{"formula": "Sr0.25Ba0.75Nb2O6 (at 633 nm, tetragonal tungsten bronze, in the basal plane, 298 K)", "source": "measured", "refractive index": 2.3}
{"formula": "Na4Zn2Si7O18(H2O)5 (Fdd2, at 589 nm, gaultite, least principal value)", "source": "measured", "refractive index": 1.5}
{"formula": "LiTaO3 (at 633 nm, 3m, along c)", "source": "measured", "refractive index": 2.2}
{"formula": "Mn3B2O6 (at 589 nm, jimboite, middle principal value)", "source": "measured", "refractive index": 1.8}
{"formula": "Bi (at 350 nm, thin-film databook value)", "source": "measured", "refractive index": 0.82}
{"formula": "FeSO4(H2O)7 (P21/c, at 589 nm, melanterite, middle principal value)", "source": "measured", "refractive index": 1.5}
{"formula": "Ca(UO2)6O4(OH)6(H2O)8 (Pna21, at 589 nm, becquerelite, middle principal value)", "source": "measured", "refractive index": 1.8}
{"formula": "GaSb (at 1720 nm, at band gap wavelength)", "source": "measured", "refractive index": 3.8}
{"formula": "SiO2 (at 2000 nm, α-quartz, in the basal plane)", "source": "measured", "refractive index": 1.5}
{"formula": "MgO (at 500 nm)", "source": "measured", "refractive index": 1.8}
{"formula": "Mg3(SO4)B2O4(OH)2(H2O)4 (Pnma, at 589 nm, sulfoborite, least principal value)", "source": "measured", "refractive index": 1.5}
{"formula": "Ca4Al2O6Br2(H2O)10 (at 589 nm, hexagonal, along c)", "source": "measured", "refractive index": 1.5}